Measured properties

formula & method & cohesive energy [eV per atom] \\
\hline
Pd (sublimation energy) & experiment & 3.94 \\
I (heat of atomization, 300 K) & experiment & 1.11 \\
Rh & experiment & 5.752 \\
AgInSe2 & experiment & 3.122 \\
Ni (fcc) & experiment & 4.44 \\
C (graphite) & experiment & 7.4 \\
Ni (corrected to 0 K, 0 K) & experiment & 4.44 \\
W (Im-3m, bcc, extrapolated to 0 K) & experiment & 8.9 \\